formula, source, transition pressure [GPa]
"CdTe (cinnabar, to NaCl structure, pressure increase)", experimental, 3.9
"Cs (Cmcm, orthorhombic Cmcm, to tetragonal I41/amd)", experimental, 4.3
"Ge (I, to phase II (beta-Sn), pressure at which transition is complete, 298 K)", experimental, 11
"Ge (I41/amd, β-Sn, to simple hexagonal, on compression, 298 K)", experimental, 75
"ThP (Fm-3m, NaCl type, to CsCl type)", experimental, 30
"In2Te3 (α, to high-pressure form II, R-3m, 673 K)", experimental, 3.2
"Cs (to Cs-III, 300 K)", experimental, 4.2
"Ge (simple hexagonal, to double hexagonal close packed (structure not confirmed), on pressure increase)", experimental, 102